Laboratory data

compound, source, thermal conductivity [W/(m K)]
"FeS2 (Pa-3, pyrite, 273 K)", experimental, 38
CrSi (80 K), experimental, 15
Cu (conductor-grade copper), experimental, 393
Fe (298 K), experimental, 79
"SiC (1e+17 carriers per cm³, n-type, N-doped, 273 K)", experimental, 500
"CoSb3 (polycrystal, skutterudite, SHS-PAS sintered, with nanopores, 298 K)", experimental, 10
Al (293 K), experimental, 228
"Mg (mean over 0-100 C, 273 to 373 K)", experimental, 156
"SiC (ceramic, α, sintered with B and C additives, about 98% dense, 298 K)", experimental, 126
"BeO (ceramic, 3-7% porosity, 373 K)", experimental, 200
NiB, experimental, 22
"CaCO3 (calcite, in the basal plane, 273 K)", experimental, 3.5
KF (at 0 or 20 C), experimental, 7.1
Be (298 K), experimental, 222
"Cu0.735Ni0.265 (25 wt% Ni, 293 K)", experimental, 29
"C (Fd-3m, diamond, type IIb, 273 K)", experimental, 1510
"TiC (ceramic, 400 K)", experimental, 33
"MgAl2O4 (Fd-3m, spinel, 0% porosity, 1073 K)", experimental, 6.3
"In0.25Co4Sb12 (filled skutterudite, 298 K)", experimental, 2.6
Ga, experimental, 34
Ni (1273 K), experimental, 80
"Pu (polycrystal, 600 K)", experimental, 11
"Y1.94Yb0.06O3 (Ia-3, bixbyite, doped with 3% Yb, 303 K)", experimental, 7.7
Be3Al2Si6O18 (beryl), experimental, 6.4